Experimental results

Q: What melting point has been measured for (NPCl2)4?
A: 123.5 °C.

Task: give the experimental result for CaMgSiO4 (monticellite, incongruent).
Answer: melting point 1498 °C

Task: give the experimental result for ZrC (Fm-3m, NaCl type (B1)).
Answer: melting point 3532 °C

Task: give the experimental result for Sb (gray).
Answer: melting point 630.5 °C

Q: What melting point has been measured for NaPO3 (α)?
A: 627 °C.

Task: give the experimental result for LiCl.
Answer: melting point 614 °C

Q: What melting point has been measured for SiClF3?
A: -138 °C.

Task: give the experimental result for Gd2SiO5 (P21/c, monoclinic P2_1/c, congruent).
Answer: melting point 1900 °C

Task: give the experimental result for Ta (bcc).
Answer: melting point 2990 °C

Q: What melting point has been measured for Si2I6 (hexagonal, melt decomposes)?
A: 250 °C.

Q: What melting point has been measured for CaAl2Si2O8 (anorthite)?
A: 1552 °C.

Q: What melting point has been measured for Na2O2?
A: 675 °C.

Task: give the experimental result for LaAg.
Answer: melting point 885 °C

Task: give the experimental result for S (S_I).
Answer: melting point 112.8 °C

Q: What melting point has been measured for Ni3Si (incongruent)?
A: 1165 °C.

Task: give the experimental result for FeF2 (tetragonal).
Answer: melting point 1100 °C

Q: What melting point has been measured for MgF2 (P42/mnm, SnO2 type)?
A: 1263 °C.

Task: give the experimental result for MgCl2(H2O)6.
Answer: melting point 117 °C

Q: What melting point has been measured for CaF2 (fluorite)?
A: 1390 °C.

Q: What melting point has been measured for Na2SiO3(H2O)5?
A: 72 °C.

Q: What melting point has been measured for Cr2O3 (rhombohedral)?
A: 2280 °C.

Task: give the experimental result for HoI3.
Answer: melting point 994 °C

Q: What melting point has been measured for Gd3Sc2Ga3O12 (garnet, Nd-doped laser crystal)?
A: 1800 °C.

Q: What melting point has been measured for Ir (Fm-3m, fcc)?
A: 2455 °C.

Task: give the experimental result for K2CrO4 (hexagonal).
Answer: melting point 975 °C

Q: What melting point has been measured for SOBr2?
A: -52.2 °C.

Task: give the experimental result for Y2O3 (Cr-doped).
Answer: melting point 2400 °C

Q: What melting point has been measured for Al2O3?
A: 2034 °C.

Q: What melting point has been measured for Al(NO3)3(H2O)9?
A: 72.8 °C.

Task: give the experimental result for GaBiCl6.
Answer: melting point 161 °C

Task: give the experimental result for Sn (IPTS-68 scale, freezing point at 1 atm).
Answer: melting point 231.97 °C

Q: What melting point has been measured for Fe3O4 (Fd-3m, magnetite)?
A: 1597 °C.